LaZnPO
Gap: 1.5 eV

K2Fe4O7
Gap: 1.44 eV